| Crystal | Bandgap (eV) |
|---|---|
| TeY | 0 |
| CrSiTe3 | 0.4 |
| CuTe2I | 1.2 |
| Bi2Te3 | 0.15 |